Laboratory data

When Ge (diamond, 293 K) is measured, the density is 5.35 g/cm³.

Researchers measured ZnO (P63mc, zincite) and found that its density is 5.684 g/cm³.